Experimental results

In the laboratory, Bi12SiO20 (at 633 nm, r41) shows a Pockels coefficient of 4.41 pm/V.
According to lab measurements, LiNbO3 (at 633 nm, main component) has a Pockels coefficient of 32.6 pm/V.